composition, source, refractive index
Al (at 495.9 nm), experimental, 0.78